BiRu has no band gap: it is a metal.

With a band gap of 0.8 eV, RuPAs is a semiconductor.